Experiments find that Th (polycrystal, 173.2 K) has a thermal conductivity of 55 W/(m K). Experiments find that Cu2CdSnSe4 (300 K) has a thermal conductivity of 2.79 W/(m K). Experiments find that Al6Si2O13 (ceramic, mullite, 298 K) has a thermal conductivity of 5.866 W/(m K). Experiment gives Sn (tetragonal, 293 K) a thermal conductivity of 63 W/(m K). Experiment gives Cu0.706Zn0.294 (α (fcc), 70-30 brass by weight, 293 K) a thermal conductivity of 120 W/(m K). Experiments find that Sb2Te3 (8.9e+19 carriers per cm³, tetradymite-type, p-type, in the basal plane, 300 K) has a thermal conductivity of 4.95 W/(m K). Experiment gives Al69.7Ni20.3Co10 (decagonal quasicrystal, in quasiperiodic plane, in the basal plane, 298 K) a thermal conductivity of 5 W/(m K). Experiments find that SiC (ceramic, hot-pressed with BeO additive, 298 K) has a thermal conductivity of 270 W/(m K). Experiment gives NiO (ceramic, 0% porosity, 473 K) a thermal conductivity of 10 W/(m K). Experiment gives TiN (ceramic, 298 K) a thermal conductivity of 38 W/(m K). Experiments find that C (graphite, pyrolytic graphite/HOPG, in the basal plane) has a thermal conductivity of 1700 W/(m K). Experiment gives Ti (polycrystal, 1273 K) a thermal conductivity of 22 W/(m K). Experiment gives KCl (from smoothed fit to data, 360 K) a thermal conductivity of 5.765 W/(m K). Experiment gives Na (194 K) a thermal conductivity of 128 W/(m K). Experiment gives CoSb3 (Im-3, skutterudite, 298 K) a thermal conductivity of 10 W/(m K). Experiments find that Na (bcc, 293 K) has a thermal conductivity of 134 W/(m K).